Task: give the experimental result for Hf (α, for Al, 1023 to 1173 K).
Answer: diffusion prefactor D0 170 cm²/s